Experimental results

- GaSb (film, n-type, lightly Te-doped, MBE layer on GaAs, highest value, Hall, 300 K): electron mobility (experimental) 7600 cm²/(V s)
- CuBr (F-43m): electron mobility (experimental) 30 cm²/(V s)
- InP (F-43m, 1e+19 carriers per cm³, zincblende, 300 K): electron mobility (experimental) 1800 cm²/(V s)
- AgBr (photoexcited carriers, impurity-limited, sample dependent, Hall, 4.2 K): electron mobility (experimental) 100000 cm²/(V s)
- GaN (P63mc, wurtzite): electron mobility (experimental) 800 cm²/(V s)
- Ga2O3 (C2/m, film, 2.4e+14 carriers per cm³, β, unintentionally doped, MOCVD with N2O oxidant, Hall, 300 K): electron mobility (experimental) 153 cm²/(V s)
- Cu (metal, from conductivity times Hall coefficient, Hall): electron mobility (experimental) 32 cm²/(V s)
- Si (high purity, lattice-scattering limited, 300 K): electron mobility (experimental) 1350 cm²/(V s)
- Ga2O3 (film, 3.2e+15 carriers per cm³, β, n-type, Si-doped homoepitaxial layer, 298 K): electron mobility (experimental) 149 cm²/(V s)
- PbTe (cubic, 300 K): electron mobility (experimental) 1600 cm²/(V s)
- GaAs (intrinsic lattice mobility, 298 K): electron mobility (experimental) 8600 cm²/(V s)
- Ga2O3 (C2/m, 3.9e+16 carriers per cm³, β, undoped, EFG-grown, Hall, 298 K): electron mobility (experimental) 107 cm²/(V s)